Reported measurements

Task: give the experimental result for Kr (Fm-3m, fcc, for Kr-Kr).
Answer: bond length 3.99 Å

Q: What bond length has been measured for FeSiO3 (ferrosilite, mean of 6 bonds, M1 site, for Fe-O)?
A: 2.145 Å.

Q: What bond length has been measured for Ti2O3 (R-3c, corundum type, metal-metal distance across shared octahedral face, for Ti-Ti)?
A: 2.579 Å.

Task: give the experimental result for Zn3(BO3)2 (C2/c, monoclinic, Zn(1)-O(1), for Zn-O).
Answer: bond length 1.987 Å

Q: What bond length has been measured for Co (P63/mmc, hcp, for Co-Co, 298 K)?
A: 2.501 Å.

Task: give the experimental result for Ni2SiO4 (liebenbergite (olivine), mean over SiO4 tetrahedron, for Si-O).
Answer: bond length 1.638 Å

Q: What bond length has been measured for PrFeO3 (Pnma, shortest rare earth-O distance, for Pr-O)?
A: 2.371 Å.

Task: give the experimental result for Co2SiO4 (Fd-3m, spinel (γ), for Co-O).
Answer: bond length 2.103 Å

Q: What bond length has been measured for TaS3 (P21/m, monoclinic, S(2)-S(3) pair, for S-S)?
A: 2.105 Å.

Q: What bond length has been measured for KF (Fm-3m, rock-salt, for K-F)?
A: 2.66 Å.

Q: What bond length has been measured for BaAg2SnSe4 (I222, within Ag2Se8 dimer, for Ag-Ag)?
A: 3.21 Å.

Task: give the experimental result for ZnCl2 (tetrahedral metal coordination, for Zn-Cl).
Answer: bond length 2.346 Å

Q: What bond length has been measured for KCrO3Cl (for Cr-Cl)?
A: 2.16 Å.

Q: What bond length has been measured for Mn2(PO4)F (mean over PO4 tetrahedra, for P-O)?
A: 1.537 Å.

Task: give the experimental result for LiAlSi2O6 (spodumene, longest pair in AlO6 octahedron, for Al-O).
Answer: bond length 1.997 Å

Task: give the experimental result for Fe2SiO4 (Pnma, olivine, mean over the M2 octahedron, for Fe-O).
Answer: bond length 2.177 Å

Task: give the experimental result for CsMnCl3 (R3m, CsMnCl3 I (rhombohedral, 9-layer), mean of twelve Cl neighbours, for Cs-Cl).
Answer: bond length 3.7 Å

Q: What bond length has been measured for Ag2Te (hessite, average over distorted tetrahedral coordination, for Ag-Te)?
A: 2.94 Å.

Task: give the experimental result for Ag8Al6Si6O24I2 (sodalite, for Ag-I).
Answer: bond length 2.779 Å

Q: What bond length has been measured for Si (amorphous, film, hydrogenated a-Si:H, 20 at% H, glow discharge at 520 K, for Si-Si)?
A: 2.375 Å.

Q: What bond length has been measured for RbI (from lattice constant, for Rb-I)?
A: 3.67 Å.

Q: What bond length has been measured for VF3 (powder, for V-F)?
A: 1.95 Å.

Task: give the experimental result for LiNbO3 (shorter of two Nb-O bonds, for Nb-O).
Answer: bond length 1.89 Å

Q: What bond length has been measured for C (P63/mmc, graphite, within the sheet, for C-C)?
A: 1.42 Å.